In the laboratory, HgBa2Ca2Cu3O8 (Hg-1223, maximum Tc, a = 0.3852 nm) shows a superconducting temperature of 135 K.

In the laboratory, ErBa2Cu3O6.95 (orthorhombic 123, approximate, value for the 123 family) shows a superconducting temperature of 90 K.

According to lab measurements, Tl2Ba2Ca2Cu3O10 (film, Tl-2223, magnetic onset in 2.5 mT, unoriented polycrystalline 0.7 micron film on YSZ) has a superconducting temperature of 103 K.

In the laboratory, CaC6 (first stage) shows a superconducting temperature of 12 K.